Measured properties

compound	density (lab-measured) [g/cm³]
CaO (lime, 299 K)	3.345
Hg3Se2Br2 (monoclinic, calculated from lattice parameters)	7.577
FeSi (cubic)	6.09
As2O3 (P21/c, claudetite, X-ray density, 298 K)	4.1863
Ca2Al2Si3O10(OH)2 (prehnite)	2.91
Re (given as specific gravity)	21.02
B (crystalline)	2.3
Cu2SnTe3	6.31
Mo5Si3	8.24
AsS (P21/c, realgar)	3.477
Be3Al2Si6O18 (P6/mcc, beryl, specific gravity, rounded)	2.75
Mg3Al2(SiO4)3 (pyrope)	3.51
In2O3 (rhombohedral)	7.31
Ca6Al2(OH)12(SO4)3(H2O)26 (P31c, ettringite, X-ray density)	1.78
La2Ge3Se9	5.46
SrC2	3.26
LiF (Fm-3m, NaCl type)	2.601
LiMnPO4 (lithiophilite)	3.5
ScCl3 (rhombohedral, 298 K)	2.42
CrN (cubic, theoretical (fully dense) density)	6.14
ZnS (Ag-doped scintillator)	4.1
Mg2CO3(OH)2(H2O)3 (C2/m, artinite)	2.03
Zr (hcp, about 0.3% Hf impurity suspected)	6.52
Na2(UO2)2(PO4)2(H2O)8 (P4/nmm, sodium autunite, measured specific gravity, natural mineral)	3.584